Reported measurements

Q: What bond length has been measured for KICl4(H2O) (third of four unequal bonds in ICl4- ion, for I-Cl)?
A: 2.5 Å.

Task: give the experimental result for KTaO3 (Pm-3m, perovskite, for Ta-O).
Answer: bond length 2 Å

Task: give the experimental result for Ne (fcc, for Ne-Ne).
Answer: bond length 3.2 Å

Task: give the experimental result for CrLaS3 (triclinic, average cell of layered misfit structure, for Cr-S).
Answer: bond length 2.4 Å

Task: give the experimental result for Mn3SnC (cubic, shorter bonds, 0.33 of distribution, for Mn-Sn, 298 K).
Answer: bond length 2.8 Å

Q: What bond length has been measured for Hg (α (rhombohedral), for Hg-Hg)?
A: 3 Å.

Task: give the experimental result for NH4IBrCl (Pnma, for I-Br).
Answer: bond length 2.5 Å

Task: give the experimental result for Er2Ge2O7 (P41212, shortest listed, Er-O(2), for Er-O).
Answer: bond length 2.2 Å

Q: What bond length has been measured for Li0.5V2O5 (ε, short apical vanadyl V=O bond, for V-O)?
A: 1.6 Å.

Q: What bond length has been measured for FeAs2 (for Fe-As)?
A: 2.4 Å.

Task: give the experimental result for Na3AlF6 (cryolite, average over AlF6 octahedron, for Al-F).
Answer: bond length 1.8 Å

Task: give the experimental result for Cs (Im-3m, bcc, for Cs-Cs, 78 K).
Answer: bond length 5.3 Å

Task: give the experimental result for WOBr4 (shorter of two W-O distances in oxygen-bridged chains, for W-O).
Answer: bond length 1.8 Å

Task: give the experimental result for UGa3 (for U-Ga).
Answer: bond length 3 Å

Task: give the experimental result for LiH3(SeO3)2 (Pc, Se(2)-O(4), for Se-O, 298 K).
Answer: bond length 1.8 Å

Task: give the experimental result for Sn2F3Cl (mean over 3-coordinate Sn(II), for Sn-F).
Answer: bond length 2.1 Å

Q: What bond length has been measured for Li (P63/mmc, hcp, for Li-Li, 78 K)?
A: 3.1 Å.

Q: What bond length has been measured for MoF5 (four shorter of six M-F distances in octahedron, for Mo-F)?
A: 1.8 Å.

Q: What bond length has been measured for K1.74Pt(CN)4(H2O)3 (for Pt-Pt)?
A: 3 Å.

Task: give the experimental result for SbBr3 (two long intramolecular bonds, for Sb-Br).
Answer: bond length 2.5 Å

Task: give the experimental result for PrCl3(H2O)7 (longer of two bridging Pr-Cl distances, for Pr-Cl).
Answer: bond length 2.9 Å

Q: What bond length has been measured for Ba3(P3O9)2(H2O)6 (P-1, mean over second 9-coordinate Ba site, for Ba-O)?
A: 2.9 Å.

Q: What bond length has been measured for CuCl2(H2O)2 (two short Cu-Cl bonds of distorted octahedron, for Cu-Cl)?
A: 2.3 Å.

Task: give the experimental result for GdN (Fm-3m, NaCl type (B1), for Gd-N).
Answer: bond length 2.5 Å